Measured properties

Al (Fm-3m, polycrystal, fcc) | experimental | Poisson's ratio 0.346
Pb (polycrystal, wrought, value given for metal and its alloys, 298 K) | experimental | Poisson's ratio 0.43
Th (polycrystal, derived from measured Young's and shear moduli, 573 K) | experimental | Poisson's ratio 0.27
H2O (P63/mmc, ice Ih, nu31 = -S13/S33, stress along c, transverse strain in basal plane, along c, 257 K) | experimental | Poisson's ratio 0.274
CaF2 (polycrystal, Hill average computed from single-crystal elastic constants, 298 K) | experimental | Poisson's ratio 0.283
Al2O3 (ceramic, commercial AD-99 alumina, specific gravity 3.83, not fully dense) | experimental | Poisson's ratio 0.21
MgF2 | experimental | Poisson's ratio 0.308
SnSe | experimental | Poisson's ratio 0.37
Y (P63/mmc, hcp, production-grade metal) | experimental | Poisson's ratio 0.265
Cr (quasi-isotropic, 298 K) | experimental | Poisson's ratio 0.2134
Cu0.706Zn0.294 (annealed, 298 K) | experimental | Poisson's ratio 0.34
Pb (polycrystal, rolled) | experimental | Poisson's ratio 0.44